Values from experiment

Pu0.965Ga0.035 (δ, 473 K) | measured | thermal conductivity 11.39 W/(m K)
AlN (ceramic, approximate, sintered with additives) | measured | thermal conductivity 200 W/(m K)
Fe (573 K) | measured | thermal conductivity 56.5 W/(m K)
Al2O3 (473 K) | measured | thermal conductivity 22 W/(m K)
TiO2 (rutile, in the basal plane, 50 K) | measured | thermal conductivity 45 W/(m K)
CaCO3 (R-3c, calcite, in the basal plane, 298 K) | measured | thermal conductivity 4.1 W/(m K)
Si (Fd-3m, diamond cubic, 1500 K) | measured | thermal conductivity 23 W/(m K)
(La0.7Gd0.3)2Ce2O7 (1073 K) | measured | thermal conductivity 1.55 W/(m K)